Table 8. Gap of some solids
Material	E_g (eV)
PuP	0
PuAl2	0